Laboratory data

KSbF6 (centre shift relative to SnO2 or CaSnO3 source, source and absorber both at 80 K, for Sb, 80 K) | experimental | isomer shift 3.8 mm/s
NaSn(OH)3 (relative to SnO2, for Sn) | experimental | isomer shift 2.6 mm/s
FePO4 (Cmcm, powder, ε, orthorhombic CrVO4 type, relative to α-iron; refit of digitized spectrum, for Fe, 4.2 K) | experimental | isomer shift 0.53 mm/s
CaLaBaCu2.88Fe0.12O7 (P4/mmm, relative to metallic Fe at RT; doublet F/C, Fe at Cu(2) site, for Fe, 298 K) | experimental | isomer shift 0.15 mm/s
Fe2O3 (powder, hematite, relative to alpha-Fe; formed by heating ferrihydrite to 673 K, for Fe) | experimental | isomer shift 0.38 mm/s
Ru(NH3)5(N2)Cl2 (relative to Ru metal at 4.2 K, for Ru, 4.2 K) | experimental | isomer shift -0.62 mm/s
FeSb2O4 (Fe2+, relative to metallic iron at 298 K, synthetic, for Fe, 298 K) | experimental | isomer shift 1.1 mm/s
Cu2Fe(CN)6 (relative to metallic iron, for Fe, 148 K) | experimental | isomer shift -0.044 mm/s
YSr2Cu2.6Fe0.4O7 (relative to alpha-Fe; doublet I, square-planar Cu(1) site; oxygen content nominal, for Fe, 298 K) | experimental | isomer shift 0.18 mm/s
Fe2O3 (powder, hematite, against metallic iron; natural, in sedimentary rock, possibly Al/Ti substituted, for Fe, 78 K) | experimental | isomer shift 0.48 mm/s
Sb2O3 (cubic, relative to 121Sb in beta-Sn, for Sb, 80 K) | experimental | isomer shift -0.56 mm/s
CaLaBaCu2.97Fe0.03O7 (P4/mmm, relative to metallic Fe at RT; doublet E, Fe clusters in Cu(1) sites, for Fe, 298 K) | experimental | isomer shift -0.044 mm/s
SbCl3 (powder, relative to SnO2 source, for Sb, 78 K) | experimental | isomer shift -14 mm/s
NH4IO3 (129I, relative to ZnTe, for I, 80 K) | experimental | isomer shift 1.3 mm/s
Fe0.773Al0.227 (DO3, mean, relative to alpha-Fe, ordered alloy, for Fe) | experimental | isomer shift 0.11 mm/s
FeF2 (relative to Fe metal, for Fe, 4.2 K) | experimental | isomer shift 1.5 mm/s
TeCl2 (against 125I in Cu source, for Te, 77 K) | experimental | isomer shift 0.48 mm/s
Fe2O3 (R-3c, powder, hematite, relative to alpha-Fe, natural sample, for Fe, 298 K) | experimental | isomer shift 0.38 mm/s
SbTeI (relative to SnO2, for Sb, 77 K) | experimental | isomer shift -15 mm/s
Ru(NH3)5(CO)Br2 (relative to Ru metal, for Ru, 4.2 K) | experimental | isomer shift -0.54 mm/s
K4Os(CN)6 (189Os 69.6 keV transition, relative to 189Ir metal source, for Os) | experimental | isomer shift 0.026 mm/s
Ca2Fe1.7Mn0.3Si5O14(OH) (babingtonite, relative to Fe; octahedral Fe3+, for Fe, 298 K) | experimental | isomer shift 0.41 mm/s
Fe3O4 (magnetite, Fe2.5+ B site, against metallic Fe, for Fe, 298 K) | experimental | isomer shift 0.66 mm/s
Fe5C2 (powder, χ-carbide, site I, relative to alpha-Fe, in used catalyst, for Fe, 77 K) | experimental | isomer shift 0.33 mm/s